Task: give the experimental result for Ge (cubic).
Answer: elastic constant C11 126 GPa

Q: What elastic constant C11 has been measured for Ag (293 K)?
A: 122 GPa.

Q: What elastic constant C11 has been measured for W (298 K)?
A: 502 GPa.

Task: give the experimental result for Cu0.72Zn0.28 (α).
Answer: elastic constant C11 147 GPa

Task: give the experimental result for Re (hexagonal, 298 K).
Answer: elastic constant C11 616 GPa

Q: What elastic constant C11 has been measured for In (293 K)?
A: 44 GPa.

Q: What elastic constant C11 has been measured for Mg1.7Fe0.22H0.16SiO4 (ringwoodite (γ, spinel), hydrous, about 1 wt.% H2O, 298 K)?
A: 298 GPa.

Task: give the experimental result for LiF (293 K).
Answer: elastic constant C11 114 GPa